{"formula": "Cd (P63/mmc, hcp, 293 K)", "source": "measured", "thermal conductivity [W/(m K)]": 92}
{"formula": "SiO2 (amorphous, Type I, electrically fused quartz, 273 to 573 K)", "source": "measured", "thermal conductivity [W/(m K)]": 1.4}
{"formula": "UB2 (573 K)", "source": "measured", "thermal conductivity [W/(m K)]": 16.6}
{"formula": "MgAl2O4 (Fd-3m, spinel, 0% porosity, 1473 K)", "source": "measured", "thermal conductivity [W/(m K)]": 5.44}
{"formula": "U (cast, 293 K)", "source": "measured", "thermal conductivity [W/(m K)]": 25.1}
{"formula": "BN (film, hexagonal, 2 layers, suspended, exfoliated, in the basal plane, 300 K)", "source": "measured", "thermal conductivity [W/(m K)]": 484}
{"formula": "W (mean over 0-100 C, 273 to 373 K)", "source": "measured", "thermal conductivity [W/(m K)]": 174}
{"formula": "BN (hexagonal, pyrolytic BN, along a, 473 K)", "source": "measured", "thermal conductivity [W/(m K)]": 79.5}
{"formula": "Fe1.5Co2.5Sb12 (polycrystal, p-type, nanograined, ball-milled and hot-pressed, 298 K)", "source": "measured", "thermal conductivity [W/(m K)]": 2}
{"formula": "Fe3Al2Si3O12 (almandine garnet, average of literature measurements, mostly 20-35 C, 298 K)", "source": "measured", "thermal conductivity [W/(m K)]": 3.5}
{"formula": "Tb (along c, 200 K)", "source": "measured", "thermal conductivity [W/(m K)]": 13}
{"formula": "TaB2 (473 K)", "source": "measured", "thermal conductivity [W/(m K)]": 14}
{"formula": "AlN (300 K)", "source": "measured", "thermal conductivity [W/(m K)]": 285}
{"formula": "Cu (144.3 K)", "source": "measured", "thermal conductivity [W/(m K)]": 424}
{"formula": "AlN (P63mc, ceramic, wurtzite, millimetre-wave sintered with Yb2O3 additive)", "source": "measured", "thermal conductivity [W/(m K)]": 210}
{"formula": "TiO2 (ceramic, rutile)", "source": "measured", "thermal conductivity [W/(m K)]": 11}
{"formula": "Zn (hexagonal, 298 K)", "source": "measured", "thermal conductivity [W/(m K)]": 111}
{"formula": "H2O (ice, 213 K)", "source": "measured", "thermal conductivity [W/(m K)]": 2.91}
{"formula": "Si0.7Ge0.3 (film, p-type polycrystalline thin film, mean over test structures)", "source": "measured", "thermal conductivity [W/(m K)]": 3.5}
{"formula": "NaOH", "source": "measured", "thermal conductivity [W/(m K)]": 0.92}
{"formula": "C (diamond, pure crystal, 298 K)", "source": "measured", "thermal conductivity [W/(m K)]": 2000}
{"formula": "Mg2SiO4 (forsterite, along a, 300 K)", "source": "measured", "thermal conductivity [W/(m K)]": 5.84}
{"formula": "TiN (Fm-3m, B1, composition about TiN0.97, 298 K)", "source": "measured", "thermal conductivity [W/(m K)]": 19.3}
{"formula": "Zr0.92Y0.16O2.08 (Fm-3m, ceramic, cubic, fully stabilised zirconia, typical value)", "source": "measured", "thermal conductivity [W/(m K)]": 2}